By experiment, one obtains for KH2PO4 (319 K) a thermal conductivity of 1.34 W/(m K).
Measurements on Pu (273 K) yield a thermal conductivity of 6.2 W/(m K).
By experiment, one obtains for KH2PO4 (along c, 350 K) a thermal conductivity of 1.3 W/(m K).
Measurements on C (graphite, Acheson (artificial) graphite, 123 K) yield a thermal conductivity of 178 W/(m K).
Measurements on NaCl (273 K) yield a thermal conductivity of 7.11 W/(m K).
Measurements on Rb (bcc, 298 K) yield a thermal conductivity of 58 W/(m K).
Measurements on LiF (Fm-3m, 300 K) yield a thermal conductivity of 14 W/(m K).
Measurements on CaMg(CO3)2 (R-3, polycrystal, dolomite, mineral aggregate, average over orientations, 298 K) yield a thermal conductivity of 5.5 W/(m K).
By experiment, one obtains for AlN (ceramic, commercial substrate, likely contains sintering aids, 298 K) a thermal conductivity of 150 W/(m K).
By experiment, one obtains for Mg (at STP) a thermal conductivity of 159 W/(m K).
By experiment, one obtains for Na (293 K) a thermal conductivity of 135.1 W/(m K).
Measurements on ZrC (773 K) yield a thermal conductivity of 20 W/(m K).